According to lab measurements, InN (P63mc, wurtzite, along a, 260 K) has a linear thermal expansion coefficient of 3.75 10⁻⁶/K.
According to lab measurements, CuGaSe2 (I-42d, chalcopyrite, along a) has a linear thermal expansion coefficient of 13 10⁻⁶/K.
In the laboratory, Si3N4 (ceramic, commercial dense grade Ceralloy 147A, 293 to 1273 K) shows a linear thermal expansion coefficient of 3 10⁻⁶/K.
In the laboratory, Ho5Co6Sn18 (I41/acd, polycrystal, Tb5Rh6Sn18 type, along c, 295 to 583 K) shows a linear thermal expansion coefficient of 13.7 10⁻⁶/K.
In the laboratory, SiO2 (amorphous, mean over range, 293 to 373 K) shows a linear thermal expansion coefficient of 0.54 10⁻⁶/K.
In the laboratory, BaPr0.7Y0.3Co2O6 (double perovskite, oxygen-deficient (O6-delta), linear over whole range, 323 to 1073 K) shows a linear thermal expansion coefficient of 17.6 10⁻⁶/K.
In the laboratory, CaMgSiO4 (monticellite, along b) shows a linear thermal expansion coefficient of 12 10⁻⁶/K.
In the laboratory, Zn (along a, 293 K) shows a linear thermal expansion coefficient of 13 10⁻⁶/K.
According to lab measurements, ZnO (P63mc, powder, wurtzite, along c, 298 K) has a linear thermal expansion coefficient of 3.59 10⁻⁶/K.
According to lab measurements, MgO (293 to 373 K) has a linear thermal expansion coefficient of 11.7 10⁻⁶/K.
According to lab measurements, NiSi (linear approximation over temperature, along a) has a linear thermal expansion coefficient of 42 10⁻⁶/K.
In the laboratory, Mg2Pb (298 K) shows a linear thermal expansion coefficient of 21.5 10⁻⁶/K.
According to lab measurements, Ni0.749Al0.225Cr0.026 (alloy prepared from pure metals, 524 K) has a linear thermal expansion coefficient of 13.17 10⁻⁶/K.
According to lab measurements, FeS2 (Pa-3, pyrite, 273 to 373 K) has a linear thermal expansion coefficient of 10.084 10⁻⁶/K.
According to lab measurements, Os (298 K) has a linear thermal expansion coefficient of 5.1 10⁻⁶/K.
According to lab measurements, Hg (solid, averaged over directions, 100 K) has a linear thermal expansion coefficient of 36.9 10⁻⁶/K.
According to lab measurements, Si3N4 (ceramic, 273 to 1273 K) has a linear thermal expansion coefficient of 2.25 10⁻⁶/K.
In the laboratory, Al2O3 (ceramic, corundum, sintered) shows a linear thermal expansion coefficient of 6.5 10⁻⁶/K.
In the laboratory, Dy (P63/mmc, α hcp, along a, 297 K) shows a linear thermal expansion coefficient of 7.1 10⁻⁶/K.
In the laboratory, Ca2Mg5Si8O22(OH)2 (tremolite, mean from room temperature, along a) shows a linear thermal expansion coefficient of 12 10⁻⁶/K.
According to lab measurements, NiO (bunsenite, 298 K) has a linear thermal expansion coefficient of 8.1 10⁻⁶/K.
According to lab measurements, Mo3Si (cubic, 293 to 1073 K) has a linear thermal expansion coefficient of 6.6 10⁻⁶/K.
According to lab measurements, BeO (ceramic, 293 to 1672 K) has a linear thermal expansion coefficient of 9.5 10⁻⁶/K.
According to lab measurements, BaO (200 to 400 K) has a linear thermal expansion coefficient of 12.8 10⁻⁶/K.